Measured properties

| composition | unit cell, lab-measured |
|---|---|
| NiBr2 (R-3m, CdCl2 type, 298 K) | a = 3.71 Å, c = 18.3 Å |
| HoBa2Cu3O6.71 (orthorhombic, as grown under 1 atm O2) | a = 3.822 Å, b = 3.888 Å, c = 11.67 Å |
| AgVO3 (β) | a = 18.106 Å, b = 3.579 Å, c = 8.043 Å |
| Al5Cu2Mg8Si6 (Q phase, hexagonal) | a = 10.32 Å, c = 4.05 Å |
| MgF2 (P42/mnm) | a = 4.628 Å |
| SrPrF6 (LaF3 type) | a = 7.094 Å, c = 7.298 Å |
| Cs2ZnBr4 | a = 10.202 Å, b = 7.738 Å, c = 13.539 Å |
| VN0.72 (Fm-3m, δ, B1) | a = 4.066 Å |
| Zn3(PO4)2 (monoclinic) | a = 15.006 Å, b = 5.635 Å, c = 8.183 Å |
| LiCd (Fd-3m, NaTl type (B32)) | a = 6.701 Å |
| CuI (β, hexagonal, high-temperature phase, above 369 C) | a = 4.28 Å, c = 7.17 Å |
| Cu2ZnGeS4 (tetragonal) | c = 10.54 Å |
| Zr2Si (tetragonal) | c = 5.298 Å |
| LaCu0.5Al3.5 (I4/mmm, CaZn2Al2 type) | a = 4.309 Å, c = 10.817 Å |
| Bi1.6Pb0.4Sr2CaCu2O8 (2212, orthorhombic subcell of modulated structure, 298 K) | a = 5.4 Å, b = 5.44 Å, c = 30.5 Å |
| Cs2S2O6 (P6322, hexagonal K1_2) | a = 6.33 Å, c = 11.54 Å |
| Mg5Al4Si6O22(OH)2 (gedrite) | a = 18.53 Å, b = 17.74 Å, c = 5.25 Å |
| Ge(SeO3)2 (β, cubic) | a = 7.761 Å |
| La4Sb3 | a = 9.63 Å |
| Pb8Zn3Cu(OH)16(SO4)4(H2O)4 (cuprocherokeeite) | a = 12.683 Å, b = 9.463 Å, c = 14.788 Å |
| MgO (cubic) | a = 4.24 Å |
| Pb9Sb22S42 (zinkenite, hexagonal) | c = 8.625 Å |
| PbSiO3 (alamosite) | a = 12.254 Å, b = 7.055 Å, c = 11.243 Å |
| Sm2Fe23B3 (I-43d, 298 K) | a = 14.13 Å |